Laboratory data

compound, source, electronic permittivity
"GaN (P63mc, wurtzite, in the basal plane)", experimental, 5.2
"ZnSnP2 (I-42d, chalcopyrite, in the basal plane)", experimental, 8.1
"CdSe (along c, 300 K)", experimental, 6.3
"CuAlSe2 (from reflectivity at 3000-4000 cm-1, in the basal plane)", experimental, 6.8
ThO2 (square of refractive index above lattice frequencies), experimental, 4.3
"SiO2 (quartz, extrapolated from visible refractive index, along c)", experimental, 2.4
BeO (infrared Lorentz oscillator parameter), experimental, 2.9
AlP, experimental, 7.5
"Na0.97Ca0.03Al1.03Si2.97O8 (albite, at optical frequencies, natural mineral)", experimental, 2.3
GaSb (square of refractive index), experimental, 14
GaAs (listed as refractive index squared), experimental, 11
"GaSb (F-43m, zinc-blende)", experimental, 14